Experimental results

composition	piezoelectric coefficient d22 (lab-measured) [pC/N]
BiB3O6 (α)	40